CuGe2P3 (F-43m, sphalerite) was studied experimentally, and its unit cell equals a = 5.38 Å. As measured, LiMnPO4 (olivine) is found to have a unit cell of a = 10.43 Å, b = 6.09 Å, c = 4.74 Å.